The band gap is 9.0 eV for manganese difluoride and 2.8 eV for silver fluoride (AgF).